Task: give the experimental result for Nb0.65W0.35.
Answer: unit cell a = 3.25 Å

Q: What unit cell has been measured for LaSi2?
A: a = 4.31 Å.

Q: What unit cell has been measured for FeAsS (arsenopyrite)?
A: a = 5.74 Å, b = 5.68 Å, c = 5.79 Å.

Q: What unit cell has been measured for EuCu0.8Ge1.2 (P6/mmm, AlB2 type)?
A: a = 4.217 Å, c = 4.432 Å.